Experimental results

Rb2LiEuCl6 (tetragonal elpasolite) | measured | unit cell a = 10.4 Å, c = 10.48 Å
Rb2ZnSn3S8 (α, triclinic) | measured | unit cell a = 7.35 Å, b = 7.98 Å, c = 15.14 Å
CsBa2Ta3O10 (P4/mmm) | measured | unit cell a = 3.96 Å, c = 15.74 Å
V3O5 (monoclinic) | measured | unit cell a = 9.98 Å, b = 5.03 Å, c = 9.84 Å
CsClO4 (F-43m, cubic KClO4 type, form stable above about 220 C) | measured | unit cell a = 7.97 Å
BaSm2Se4 (CaFe2O4 type) | measured | unit cell a = 12.75 Å, c = 4.26 Å
Nb0.248Ti0.751 (Im-3m, β (bcc)) | measured | unit cell a = 3.29 Å
Ne (solid, isotope Ne-22, extrapolated from 2.5 K to 0 K, 0 K) | measured | unit cell a = 4.46 Å
V (Im-3m, bcc, 1773 K) | measured | unit cell a = 3.08 Å
LiAl(SiO3)2 (spodumene) | measured | unit cell a = 9.48 Å, b = 8.39 Å, c = 5.22 Å
CuY3SnS7 (hexagonal) | measured | unit cell c = 6.17 Å
(Mg0.84Fe0.16)2Al12(Al0.79Fe0.21)2Si4B2(B0.77Al0.23)2O37 (werdingite, triclinic, alpha 110.45, beta 110.85, gamma 84.66 deg) | measured | unit cell a = 8 Å, b = 8.15 Å, c = 11.41 Å
Fe2O3 (hematite (alpha)) | measured | unit cell a = 5.03 Å, c = 13.75 Å
Nd2O2S (hexagonal) | measured | unit cell a = 3.95 Å, c = 6.79 Å
GeSe0.75Te0.25 (hexagonal, short-c polytype) | measured | unit cell a = 3.82 Å, c = 15.62 Å
TmRh1.3Sn4 (phase II (pseudotetragonal) or III (fcc), not distinguished) | measured | unit cell a = 13.7 Å
Pd3In7 (Im-3m, powder, Ru3Sn7 type, grown from In flux) | measured | unit cell a = 9.43 Å
Tl0.5NbSe2 (powder, possible hexagonal cell) | measured | unit cell a = 3.47 Å, c = 8.34 Å
LaAlO3 (perovskite, cubic or pseudocubic cell) | measured | unit cell a = 3.79 Å
B10.4C | measured | unit cell a = 5.65 Å, c = 12.2 Å
Co3O4 (Fd-3m, spinel) | measured | unit cell a = 8.08 Å
N2 (cubic, 20 K) | measured | unit cell a = 5.66 Å
CaZrO3 (GdFeO3-type perovskite, ambient conditions) | measured | unit cell a = 5.59 Å, b = 5.76 Å, c = 8.02 Å
Mg6Fe2(OH)16CO3(H2O)4.5 (P63/mmc, sjogrenite) | measured | unit cell a = 3.11 Å, c = 15.61 Å